Measured properties

compound	unit cell (measured)
KAl2(AlSi3O10)(OH)2 (muscovite)	a = 5.17 Å, b = 8.94 Å, c = 20.01 Å
MgB2 (polycrystal)	a = 3.085 Å, c = 3.523 Å